Experimental results

Experiment gives Ce2(S2O6)3(H2O)15 (at 589 nm, middle principal value, 298 K) a refractive index of 1.5.
Experiment gives NaLaSiO4 (at 589 nm, least principal value) a refractive index of 1.8.